Laboratory data

Ba4Ge2PbS8Br2 (orthorhombic) | lab-measured | unit cell a = 12.008 Å, b = 9.174 Å, c = 8.804 Å
GaN (wurtzite, 298 K) | lab-measured | unit cell a = 3.189 Å, c = 5.185 Å
Fe3Zn10 (I-43m, Γ) | lab-measured | unit cell a = 9.018 Å
Al4.07Si1.55V0.38O9.77 (powder, mullite, 8.7 wt% V2O3, formula from wt% analysis) | lab-measured | unit cell a = 7.555 Å, b = 7.711 Å, c = 2.9 Å
Ba2NaNb5O15 (orthorhombic) | lab-measured | unit cell c = 3.995 Å
CsHg(NO2)3 (perovskite) | lab-measured | unit cell a = 5.48 Å
Rh (Fm-3m, fcc) | lab-measured | unit cell a = 3.795 Å
LiAs (monoclinic) | lab-measured | unit cell a = 5.79 Å, b = 5.24 Å, c = 10.7 Å
AgErTe2 (trigonal, CuScS2 type) | lab-measured | unit cell a = 4.299 Å, c = 7 Å
Tl2Ba2CaCu2O8 (polycrystal, Tl-2212, in multiphase sample, final anneal 905 C in sealed tube) | lab-measured | unit cell a = 3.862 Å, c = 29.53 Å
MgY (cubic) | lab-measured | unit cell a = 3.76 Å
CrOCl (300 K) | lab-measured | unit cell a = 3.855 Å, b = 7.737 Å, c = 3.166 Å